Reported measurements

- Fe2O3 (haematite, O 1s, oxide component, proline adsorbed on surface, for O): core-level binding energy (experimental) 529.5 eV
- Bi2O3 (4d5/2, surface oxide on Cu3BiS3, before cleaning, for Bi): core-level binding energy (experimental) 442.52 eV
- V (3p, average of unresolved doublet, for V): core-level binding energy (experimental) 38 eV
- Ni (film, 2p3/2, brush-plated, for Ni): core-level binding energy (experimental) 852.05 eV